Measurements on InSb (1e+14 carriers per cm³, along [100], 10 to 65 K) yield a hole mass of 0.34 m_e.

Measurements on Bi (R-3m, semimetal, hole pocket at T point, in the basal plane) yield a hole mass of 0.064 m_e.

Measurements on InSb (along heavy [100]) yield a hole mass of 0.34 m_e.

Measurements on CdSe (P63mc, wurtzite, A valence band, in the basal plane) yield a hole mass of 0.45 m_e.

Measurements on PbSe (L valley, longitudinal, 298 K) yield a hole mass of 0.095 m_e.

By experiment, one obtains for InAs (F-43m, zinc blende, heavy hole, along [100]) a hole mass of 0.35 m_e.

By experiment, one obtains for Te (low temperature, small systematic error from permittivity used, along c) a hole mass of 0.264 m_e.

Measurements on InSb (F-43m, zincblende, heavy hole, along [110], 4 to 77 K) yield a hole mass of 0.42 m_e.